Laboratory data

According to lab measurements, MoO3 has a work function of 6.8 eV.